{"formula": "K3Na(SO4)2 (P-3m1, glaserite)", "source": "experimental", "density [g/cm³]": 2.71}
{"formula": "SiO2 (P42/mnm, stishovite, 296 K)", "source": "experimental", "density [g/cm³]": 4.285}
{"formula": "NaCaB5O6(OH)6(H2O)5 (ulexite, specific gravity, rounded)", "source": "experimental", "density [g/cm³]": 2}
{"formula": "Ni3(AsO4)2(H2O)8 (annabergite, specific gravity)", "source": "experimental", "density [g/cm³]": 3}
{"formula": "KHSO4 (mercallite)", "source": "experimental", "density [g/cm³]": 2.322}
{"formula": "LiPF6", "source": "experimental", "density [g/cm³]": 2.84}
{"formula": "B4C (ceramic, hot-pressed, minor free carbon phase)", "source": "experimental", "density [g/cm³]": 2.53}
{"formula": "NaB6 (300 K)", "source": "experimental", "density [g/cm³]": 2.12}